Laboratory data

- NaCl (1 kHz to 25 GHz, 298 K): static permittivity (lab-measured) 5.9
- DyTiNbO6 (ceramic, at 7.76 GHz): static permittivity (lab-measured) 22
- CsH2PO4 (at 9.5 GHz, 285 K): static permittivity (lab-measured) 6.15
- CaO (Fm-3m, NaCl type): static permittivity (lab-measured) 11.8
- AlN (film, highly c-axis oriented sputtered film): static permittivity (lab-measured) 8.7
- AlN (ceramic, at 1 MHz): static permittivity (lab-measured) 10
- As2Se3 (amorphous, vitreous, at 36 GHz): static permittivity (lab-measured) 9.7
- CaCO3 (293 K): static permittivity (lab-measured) 8.2
- CoNb2O6 (component 11, at 5-500 kHz, 298 K): static permittivity (lab-measured) 18.4
- Ca2Ta2O7 (ceramic, monoclinic weberite polytype, microwave frequency, corrected for porosity): static permittivity (lab-measured) 22.6
- Si3N4 (amorphous, film, photo-CVD film): static permittivity (lab-measured) 5.5
- MgNb2O6 (at 5-500 kHz, along a, 298 K): static permittivity (lab-measured) 16.4
- Y2O3 (cubic, 293 K): static permittivity (lab-measured) 13
- MgWO4 (eps22 component, 5-500 kHz, 298 K): static permittivity (lab-measured) 18
- Bi0.48Na0.44K0.04Ba0.04TiO3 (film, at 10 or 100 kHz): static permittivity (lab-measured) 530
- KH2AsO4 (tetragonal, small-signal, in the basal plane, 298 K): static permittivity (lab-measured) 62
- KNbO3 (orthorhombic perovskite, mm2, along b): static permittivity (lab-measured) 1200
- HgS (cinnabar, unclamped, along c): static permittivity (lab-measured) 25.5
- NaCl (at 1 kHz, 293 to 298 K): static permittivity (lab-measured) 6.1
- Ca3Ti2O7 (ceramic, microwave frequency): static permittivity (lab-measured) 46
- SrO: static permittivity (lab-measured) 14.7
- KBr (at 100 Hz to 10 GHz, 360 K): static permittivity (lab-measured) 4.97
- Al2O3 (amorphous, film, plasma ALD at room temperature, largely amorphous, about 8 at.% C and 3 at.% N impurities): static permittivity (lab-measured) 7.3
- S (n squared at 75 GHz): static permittivity (lab-measured) 4
- Ba2NaNb5O15 (orthorhombic, at 1 kHz, along c, 298 K): static permittivity (lab-measured) 41.7
- Al2O3 (ceramic, 99% pure, at 1 GHz, 773 K): static permittivity (lab-measured) 9.88
- EuSe (at 23 GHz, unannealed, 4.2 K): static permittivity (lab-measured) 11.4
- (Ta2O5)0.92(TiO2)0.08 (bulk, 8 mol% TiO2): static permittivity (lab-measured) 126.2
- KCl (at 1 kHz, 293 K): static permittivity (lab-measured) 4.9
- Ba4(Nd0.85Bi0.15)9.33Ti18O54 (ceramic, microwave frequency): static permittivity (lab-measured) 93.7
- Pb(Yb0.275Nb0.275Ti0.45)O3 (perovskite, Ba-doped, along [001], 298 K): static permittivity (lab-measured) 1700
- TiO2 (P42/mnm, rutile, 50 Hz to 100 MHz, in the basal plane, 293 K): static permittivity (lab-measured) 86